## Be3Al2Si6O18 (beryl, synthetic emerald, flux grown)
Measured results
density: 2.65 g/cm³